Laboratory data

ZrC (cubic) | experimental | microindentation hardness 3040 kgf/mm²
Cu2O | experimental | microindentation hardness 232 kgf/mm²
MoB2 (hexagonal) | experimental | microindentation hardness 1380 kgf/mm²
TiC (50-100 g load) | experimental | microindentation hardness 2900 kgf/mm²
Zr0.75Y0.4Pr0.1O2.25 (Fm-3m, cubic fluorite) | experimental | microindentation hardness 1231 kgf/mm²
InSb0.98Te0.02 (F-43m, polycrystal, zincblende) | experimental | microindentation hardness 219 kgf/mm²
Mo5Si3 (100 g load) | experimental | microindentation hardness 1700 kgf/mm²
ScSi1.66 (load 50-100 g) | experimental | microindentation hardness 897 kgf/mm²
ScB2 (P6/mmm, AlB2 type, 200 g load) | experimental | microindentation hardness 2630 kgf/mm²
TiN | experimental | microindentation hardness 2000 kgf/mm²
ThC2 (monoclinic) | experimental | microindentation hardness 600 kgf/mm²
ScSi (load 50-100 g) | experimental | microindentation hardness 1005 kgf/mm²
ZrC (cubic (A1)) | experimental | microindentation hardness 2560 kgf/mm²
TiSi2 (Fddd, C54 orthorhombic, 100 g load) | experimental | microindentation hardness 620 kgf/mm²
TiSi2 (50 g load) | experimental | microindentation hardness 892 kgf/mm²
CrN (fcc, 50 g load) | experimental | microindentation hardness 1093 kgf/mm²